{"formula": "MgO (Fm-3m, periclase, average refractive index)", "source": "experimental", "refractive index": 1.74}
{"formula": "Si (average value)", "source": "experimental", "refractive index": 3.4}
{"formula": "PbNb2O6 (at 589 nm, changbaiite (trigonal), in the basal plane)", "source": "experimental", "refractive index": 2.476}
{"formula": "RbV(SO4)2(H2O)12 (at 589 nm, alum)", "source": "experimental", "refractive index": 1.469}
{"formula": "AgI (at 656 nm)", "source": "experimental", "refractive index": 2.1531}
{"formula": "SiO2 (at 589 nm, γ-tridymite (low-temperature, orthorhombic), greatest principal value)", "source": "experimental", "refractive index": 1.473}
{"formula": "CaSO4 (at 656 nm, anhydrite, middle principal value)", "source": "experimental", "refractive index": 1.573}
{"formula": "C (Fd-3m, diamond, visible light)", "source": "experimental", "refractive index": 2.4}
{"formula": "SnO2 (P42/mnm, at 589 nm, cassiterite (rutile type), along c)", "source": "experimental", "refractive index": 2.098}
{"formula": "CaSiO3 (at 589 nm, β, wollastonite, least principal value)", "source": "experimental", "refractive index": 1.616}
{"formula": "U(UO2)3(PO4)2(OH)6(H2O)4 (at 589 nm, vanmeersscheite)", "source": "experimental", "refractive index": 1.715}
{"formula": "CaCO3 (R-3c, at 589 nm, calcite, along c)", "source": "experimental", "refractive index": 1.48}
{"formula": "P2O5 (least principal value)", "source": "experimental", "refractive index": 1.599}
{"formula": "Ca2Al2SiO7 (at 589 nm, gehlenite, greatest principal value)", "source": "experimental", "refractive index": 1.669}
{"formula": "GeO2 (film, sputtered film, middle of transparent range)", "source": "experimental", "refractive index": 1.6}
{"formula": "Si (amorphous, film, at 600 nm, approximate)", "source": "experimental", "refractive index": 4.5}
{"formula": "Ca4Al2Fe2O10 (at 589 nm, brownmillerite, greatest principal value)", "source": "experimental", "refractive index": 2.04}
{"formula": "BaB2O4", "source": "experimental", "refractive index": 1.67}
{"formula": "CuGaSe2 (at 2480 nm)", "source": "experimental", "refractive index": 2.74}
{"formula": "B2O3 (at 589 nm, B2O3-I (trigonal), in the basal plane)", "source": "experimental", "refractive index": 1.653}
{"formula": "TeO2 (at 1000 nm, tetragonal, in the basal plane)", "source": "experimental", "refractive index": 2.208}
{"formula": "SnS2 (at 589 nm, middle principal value)", "source": "experimental", "refractive index": 2.85}
{"formula": "SnO2 (at 535 nm, cassiterite, synthetic crystal, in the basal plane)", "source": "experimental", "refractive index": 2.0093}
{"formula": "MgSO4(H2O) (monoclinic, single value listed)", "source": "experimental", "refractive index": 1.523}
{"formula": "K2HfF6 (C2/c, at 589 nm, monoclinic, least principal value)", "source": "experimental", "refractive index": 1.449}
{"formula": "CuFe2(SO4)4(H2O)6 (P21/c, at 589 nm, ransomite, greatest principal value)", "source": "experimental", "refractive index": 1.695}
{"formula": "Be3Al2Si6O18 (at 589 nm, beryl, in the basal plane)", "source": "experimental", "refractive index": 1.57}
{"formula": "KB5O8(H2O)4 (at 400 nm, middle principal value)", "source": "experimental", "refractive index": 1.4453}
{"formula": "Cr2O3 (powder, at 671 nm, fine crystalline aggregate, lithium light)", "source": "experimental", "refractive index": 2.5}
{"formula": "MgAl2O4 (Fd-3m, at 589 nm, spinel, average)", "source": "experimental", "refractive index": 1.72}
{"formula": "TeO2 (amorphous, at 486.1 nm)", "source": "experimental", "refractive index": 2.239}
{"formula": "Ca4Mg(AsO3OH)2(AsO4)2(H2O)11 (P-1, at 589 nm, picropharmacolite, middle principal value)", "source": "experimental", "refractive index": 1.632}